Values from experiment

When MgCO3 is measured, the heat capacity is 70 J/(mol K).
Researchers measured CaF2 (300 K) and found that its heat capacity is 66 J/(mol K).
Researchers measured Ca2Mg5Si8O22(OH)2 (298 K) and found that its heat capacity is 656 J/(mol K).
Researchers measured UO2 (300 K) and found that its heat capacity is 64 J/(mol K).
Researchers measured Co (β (HCP)) and found that its heat capacity is 25 J/(mol K).
When Be (298 K) is measured, the heat capacity is 17 J/(mol K).
Researchers measured Si3N4 (ceramic, hot-pressed, 298 K) and found that its heat capacity is 100 J/(mol K).
Researchers measured SiC and found that its heat capacity is 30 J/(mol K).
Researchers measured Al (Fm-3m, fcc, 273 to 373 K) and found that its heat capacity is 25 J/(mol K).
Researchers measured Sm (rhombohedral) and found that its heat capacity is 29 J/(mol K).
When CdGa2S4 (300 K) is measured, the heat capacity is 162 J/(mol K).
Researchers measured Si and found that its heat capacity is 20 J/(mol K).
When V (Im-3m, bcc, mean over 20-100 C, 293 to 373 K) is measured, the heat capacity is 26 J/(mol K).
When PbI2 (298 K) is measured, the heat capacity is 81 J/(mol K).
When Ru (P63/mmc, A3, 298 K) is measured, the heat capacity is 24 J/(mol K).
Researchers measured Na (Im-3m, bcc, 298 K) and found that its heat capacity is 28 J/(mol K).